Reported measurements

formula	piezoelectric coefficient e33 (measured) [C/m²]
CdSe (P63mc, wurtzite)	0.32
GaN (P63mc, wurtzite)	0.65
Pb(Zr0.54Ti0.46)O3 (ceramic, poled, 298 K)	9
ZnO (film, c-axis-oriented sputtered film on Al2O3, effective constants)	1.22
BaMgF4	0.61
BaTiO3 (ceramic, poled ceramic, not single crystal)	17.5
Li2B4O7	0.89
CdSe (298 K)	0.347